ZnO (P63mc, wurtzite, A1, 298 K) by measurement -> zone-centre TO phonon 375 cm⁻¹
C (Fd-3m, diamond, 13C-substituted diamond, not natural carbon; first-order Raman line) by measurement -> zone-centre TO phonon 1280 cm⁻¹
LiCl (table mostly at 300 K) by measurement -> zone-centre TO phonon 191 cm⁻¹
CsBr (Pm-3m, film, CsCl structure, 90 K) by measurement -> zone-centre TO phonon 78 cm⁻¹
AlN (P63mc, wurtzite, A1) by measurement -> zone-centre TO phonon 611 cm⁻¹
GaN (F-43m, zincblende, 298 K) by measurement -> zone-centre TO phonon 555 cm⁻¹
GaSb (F-43m, zincblende, 300 K) by measurement -> zone-centre TO phonon 231 cm⁻¹
ZnO by measurement -> zone-centre TO phonon 413 cm⁻¹
SiC by measurement -> zone-centre TO phonon 793 cm⁻¹
ZnS (cubic, 300 K) by measurement -> zone-centre TO phonon 274 cm⁻¹
KCl (table mostly at 300 K) by measurement -> zone-centre TO phonon 143 cm⁻¹
GaAs (high-resistivity, oscillator fit to measured far-infrared index, 300 K) by measurement -> zone-centre TO phonon 269 cm⁻¹
AlN (wurtzite, E1, 325 nm excitation, 298 K) by measurement -> zone-centre TO phonon 669 cm⁻¹
FeO (Fm-3m, B1 (NaCl), wüstite, approximate value, slightly nonstoichiometric FeO1-x, 298 K) by measurement -> zone-centre TO phonon 300 cm⁻¹
SrF2 (Fm-3m, fluorite, 100 K) by measurement -> zone-centre TO phonon 224 cm⁻¹
SiC (F-43m, 3C, epitaxial layer grown on Si, substrate removed, 298 K) by measurement -> zone-centre TO phonon 796 cm⁻¹
Si (Fd-3m, film, diamond cubic, silicon-on-sapphire film, outside indenter contact) by measurement -> zone-centre TO phonon 522 cm⁻¹
AlSb by measurement -> zone-centre TO phonon 319 cm⁻¹
GaAs (film, polycrystalline CVD film on sapphire) by measurement -> zone-centre TO phonon 270 cm⁻¹
ZnSe by measurement -> zone-centre TO phonon 213 cm⁻¹
NaF by measurement -> zone-centre TO phonon 246 cm⁻¹
MgO (298 K) by measurement -> zone-centre TO phonon 394 cm⁻¹
Si (c-Si reference wafer) by measurement -> zone-centre TO phonon 521 cm⁻¹
Ge (Fd-3m, diamond, 770 K) by measurement -> zone-centre TO phonon 290 cm⁻¹
KI by measurement -> zone-centre TO phonon 100 cm⁻¹
CdSe (P63mc, wurtzite, average of A1 and E1, unpolarised light, 300 K) by measurement -> zone-centre TO phonon 165 cm⁻¹
MgS (Fm-3m, NaCl type) by measurement -> zone-centre TO phonon 251 cm⁻¹
ZnS0.6Se0.4 (Se-like (ZnSe-like) mode of two-mode mixed crystal) by measurement -> zone-centre TO phonon 215 cm⁻¹
CsF by measurement -> zone-centre TO phonon 121 cm⁻¹
Si (Fd-3m, diamond, unstrained bulk, degenerate with LO) by measurement -> zone-centre TO phonon 521 cm⁻¹
GaN (film, hexagonal, E1, unstrained layer on c-plane sapphire, 298 K) by measurement -> zone-centre TO phonon 558 cm⁻¹
CsCl (film, 298 K) by measurement -> zone-centre TO phonon 100 cm⁻¹